Experimental results

By experiment, one obtains for KAlSiO4 (kaliophilite) a unit cell of a = 27 Å, c = 8.51 Å.
Measurements on NbB2 (hexagonal) yield a unit cell of c = 3.31 Å.
By experiment, one obtains for BiRe2O6 (298 K) a unit cell of a = 16.12 Å, b = 4.92 Å, c = 5.53 Å.
Measurements on Dy (P63/mmc, hcp, 300 K) yield a unit cell of a = 3.6 Å, c = 5.65 Å.
Measurements on Fe2SiO4 (fayalite (olivine type)) yield a unit cell of a = 4.82 Å, b = 10.48 Å, c = 6.11 Å.
By experiment, one obtains for NiSO4(H2O)6 (P41212, retgersite, 298 K) a unit cell of a = 6.78 Å, c = 18.28 Å.
By experiment, one obtains for CeMn6Al6 a unit cell of a = 9.01 Å, c = 13.12 Å.
Measurements on La2Si2O7 (powder, orthorhombic P212121) yield a unit cell of a = 5.41 Å, b = 13.17 Å, c = 8.76 Å.
By experiment, one obtains for Li2FeSiO4 (P2_1) a unit cell of a = 8.23 Å, b = 5.02 Å, c = 8.23 Å.
By experiment, one obtains for CdTe (F-43m, zinc blende) a unit cell of a = 6.48 Å.
By experiment, one obtains for NaFeAs (P4/nmm, anti-PbFCl structure, Na-deficient) a unit cell of a = 3.95 Å, c = 7.04 Å.
Measurements on CeO2 (Fm-3m, powder, fluorite, calcined at 900 °C) yield a unit cell of a = 5.41 Å.
By experiment, one obtains for RbPaF6 a unit cell of a = 8.05 Å, b = 12.03 Å, c = 5.86 Å.
Measurements on WS2 (P63/mmc, molybdenite) yield a unit cell of a = 3.15 Å, c = 12.25 Å.
By experiment, one obtains for K2Mg(SO4)2(H2O)4 (leonite) a unit cell of a = 11.78 Å, b = 9.53 Å, c = 9.88 Å.
By experiment, one obtains for Mo8O23 a unit cell of a = 16.88 Å, b = 4.05 Å, c = 13.39 Å.
Measurements on SrCO3 (strontianite (aragonite type)) yield a unit cell of b = 8.4 Å.
By experiment, one obtains for Li0.525Al0.475 (Fd-3m, B32 (NaTl type)) a unit cell of a = 6.38 Å.
By experiment, one obtains for Ag8GeS6 (argyrodite) a unit cell of a = 15.15 Å, b = 7.48 Å, c = 10.59 Å.
Measurements on UO2Cl2 (powder) yield a unit cell of a = 5.72 Å, b = 8.41 Å, c = 8.72 Å.
By experiment, one obtains for H2S (cubic, CO2 type, 103 K) a unit cell of a = 5.78 Å.
Measurements on Ni12P5 (I4/m, Ni12P5 type, LT, annealed at 850 °C, in Ni-P-Sn multiphase sample) yield a unit cell of a = 8.65 Å.
Measurements on (NH4)2ZnF4 (I4/mmm, K2NiF4 type) yield a unit cell of a = 4.14 Å, c = 13.97 Å.
Measurements on V4O9 (powder, orthorhombic) yield a unit cell of a = 17.93 Å, b = 3.63 Å, c = 9.4 Å.